Co0.5Fe0.5As2 (safflorite, marcasite type) | lab-measured | unit cell a = 5.23 Å, b = 5.95 Å, c = 2.96 Å
IrSi (MnP type) | lab-measured | unit cell a = 5.56 Å, b = 3.22 Å, c = 6.27 Å
Fe3C (cohenite (cementite)) | lab-measured | unit cell a = 4.52 Å, b = 5.07 Å, c = 6.74 Å
La2O2S (A-RE2O3 type) | lab-measured | unit cell a = 4.05 Å, c = 6.94 Å
Sm3Zn22 (I41/amd, powder, Ce3Zn22 type) | lab-measured | unit cell a = 8.86 Å, c = 21.18 Å
Co3O4 (spinel) | lab-measured | unit cell a = 8.07 Å
MnO (fcc, 298 K) | lab-measured | unit cell a = 4.45 Å
Zn8P12N24Te2 (cubic) | lab-measured | unit cell a = 8.3 Å
Cs3Ta5O14 (orthorhombic) | lab-measured | unit cell b = 7.43 Å
Al2(CrO4)2Cr2O7(H2O)4 (α) | lab-measured | unit cell a = 5.33 Å, b = 10.48 Å, c = 13.3 Å
Ne (Fm-3m, fcc, 20.4 K) | lab-measured | unit cell a = 4.5 Å
Ni2P (P-62m, Fe2P type, annealed at 850 C) | lab-measured | unit cell a = 5.87 Å
InSb (tetragonal, A5 disordered (uncertain), metastable phase) | lab-measured | unit cell a = 5.72 Å, c = 3.18 Å
Sm3NiGe2 (La3NiGe2 type) | lab-measured | unit cell a = 11.61 Å, b = 4.24 Å, c = 11.47 Å
PrB6 (polycrystal) | lab-measured | unit cell a = 4.13 Å
Ba(In0.5Re0.5)O3 (Fm-3m, (NH4)3FeF6 type ordered perovskite) | lab-measured | unit cell a = 8.26 Å
In2S3 (Fd-3m, spinel, above 300 °C) | lab-measured | unit cell a = 10.74 Å
Pb46Bi54S127 (cannizzarite) | lab-measured | unit cell b = 4.09 Å
Ni7P3 (cI60) | lab-measured | unit cell a = 8.63 Å
HoPdTl (P-62m, Fe2P type) | lab-measured | unit cell a = 7.73 Å, c = 3.72 Å
TaS3 (monoclinic, first setting, unique axis c along chains) | lab-measured | unit cell a = 9.52 Å, b = 14.91 Å, c = 3.34 Å
CuFe0.53Ge0.47S2 (tetragonal) | lab-measured | unit cell a = 5.33 Å, c = 10.53 Å
IrB0.9 (orthorhombic, low-temperature) | lab-measured | unit cell a = 2.77 Å, b = 7.58 Å, c = 7.31 Å
La2CuO4.1 (orthorhombic) | lab-measured | unit cell a = 5.35 Å, b = 5.42 Å, c = 13.17 Å